Laboratory data

According to lab measurements, SiC (P63mc, film, 4H, 18 nm Ni/Ti contact, before irradiation, 298 K) has a Schottky barrier for electrons of 1.2 eV. According to lab measurements, ZnO (film, n-type, in the dark, ideality factor 1.76, with Ni, 298 K) has a Schottky barrier for electrons of 0.7 eV. In the laboratory, ZnO (with Au) shows a Schottky barrier for electrons of 0.71 eV. In the laboratory, GaN (n-type, chemically cleaned, air-exposed, with Pd) shows a Schottky barrier for electrons of 0.91 eV. In the laboratory, GaN (film, n-type, unintentionally doped, HVPE-grown, with Au) shows a Schottky barrier for electrons of 0.84 eV. In the laboratory, SnO2 (with Au, 298 K) shows a Schottky barrier for electrons of 0.98 eV. According to lab measurements, CdS (n-type, in hydrogen atmosphere, with Ru) has a Schottky barrier for electrons of 0.75 eV. According to lab measurements, GaAs (n-type, vacuum-cleaved surface, with Ag, 300 K) has a Schottky barrier for electrons of 0.93 eV. In the laboratory, Si ((111) face, laterally homogeneous, image-force corrected, with CrSi2) shows a Schottky barrier for electrons of 0.69 eV. According to lab measurements, Si (n-type, about 0.5 ohm cm, with Au) has a Schottky barrier for electrons of 0.82 eV. In the laboratory, Ga0.51In0.49P (film, with In) shows a Schottky barrier for electrons of 0.79 eV. In the laboratory, SiC (P63mc, (0001) face, 4H, n-type, as-deposited contact, with Au) shows a Schottky barrier for electrons of 1.7 eV. In the laboratory, SiC (P63mc, (0001) face, 4H, as deposited, ideality factor 1.23, with Ti) shows a Schottky barrier for electrons of 1.2 eV. In the laboratory, GaAs ((-1-1-1) face, n-type, chemically etched surface, with Sn, 300 K) shows a Schottky barrier for electrons of 0.68 eV. According to lab measurements, SiC (P63mc, film, (0001) face, 2.7e+18 carriers per cm³, 6H, n-type epilayer, Si-face, as-deposited Ti/TiN/Pt contact, with Ti) has a Schottky barrier for electrons of 0.8 eV. According to lab measurements, GaN (n-type, chemically cleaned, air-exposed, with Cr) has a Schottky barrier for electrons of 0.53 eV. According to lab measurements, Ge ((111) face, mean of many contacts, n-type Sb-doped 2.5e15 cm-3, with Pd, 298 K) has a Schottky barrier for electrons of 0.46 eV. In the laboratory, GaN (n-type, Ga flux and anneal, with Cs) shows a Schottky barrier for electrons of 0.14 eV. In the laboratory, SiO2 (amorphous, film, zero-field, Al/SiO2/Si stack, with Al) shows a Schottky barrier for electrons of 3.2 eV. In the laboratory, GaAs ((110) face, n-type, atomically clean surface, with Sn, 300 K) shows a Schottky barrier for electrons of 0.77 eV. In the laboratory, GaAs (n-type, with Ni, 300 K) shows a Schottky barrier for electrons of 0.83 eV. According to lab measurements, GaAs (n-type, NH4OH:H2O2:H2O etched (residual oxide 8-10 A), contact annealed at 350 C, with Ti) has a Schottky barrier for electrons of 0.82 eV. In the laboratory, Si (n-type Si, with Ni2Si) shows a Schottky barrier for electrons of 0.66 eV. In the laboratory, SiO2 (amorphous, film, metal-SiO2-Si(100) tunnel diodes, oxide 2-4 nm, mean value, with Ti) shows a Schottky barrier for electrons of 2.7 eV.